| composition | heat of adsorption [kcal/mol], measured |
|---|---|
| Fe ((110) face, for H2) | 27 |
| C (powder, graphite, graphitized carbon black Sterling MTG, isosteric, zero coverage, for C4H10) | 8.1 |
| W (initial heat, per mole of gas molecules, for O2) | 194 |
| W ((100) face, beta2 state, for N2) | 78 |
| Rh (metal-atom bond strength, relative to free gas atom, for O) | 88 |
| Pd (Fm-3m, (111) face, fcc, for NO) | 31 |
| Cr2O3 (for O2, 195 K) | 50 |
| Ir (Fm-3m, (111) face, fcc, for H) | 63 |